[experimental] Y41O32F59 (fluorite-derived ordered superstructure, long-period superstructure repeat, ideal composition of assigned stacking): unit cell = c = 227.4 Å
[experimental] CaAl0.5Nb0.5O3 (experimental value in parentheses beside LDA result): unit cell = a = 5.38 Å, b = 5.415 Å, c = 7.626 Å